composition, source, hyperfine field [kOe]
"NpFe2 (for Np, 4.2 K)", lab-measured, 1670
"Fe2F5(H2O)2 (Fe3+ site, for Fe, 20 K)", lab-measured, 460